Laboratory data

Experiment gives Al (293 K) a resistivity of 2.65 μΩ cm.
Experiments find that Fe (700 K) has a resistivity of 44 μΩ cm.
Experiments find that Mo (2000 K) has a resistivity of 53.3 μΩ cm.
Experiments find that Cu (fcc) has a resistivity of 1.69 μΩ cm.
Experiment gives Cu (polycrystal, conductivity, cathode copper, 99.9% Cu) a resistivity of 1.72 μΩ cm.
Experiment gives Sn (wire) a resistivity of 11.5 μΩ cm.
Experiments find that Co (99.95% pure, 298 K) has a resistivity of 6.3 μΩ cm.
Experiment gives Ni (conductivity, at zero frequency, 298 K) a resistivity of 6.9 μΩ cm.
Experiments find that Mg (99.80% pure, 298 K) has a resistivity of 4.46 μΩ cm.
Experiments find that Bi (rhombohedral, 273 K) has a resistivity of 106.8 μΩ cm.
Experiments find that WSi2 has a resistivity of 54.9 μΩ cm.
Experiments find that Th (298 K) has a resistivity of 13 μΩ cm.